Measured properties

Q: What Young's modulus has been measured for BeO (polycrystal, 293 K)?
A: 397 GPa.

Q: What Young's modulus has been measured for Ta (commercially pure, 298 K)?
A: 185 GPa.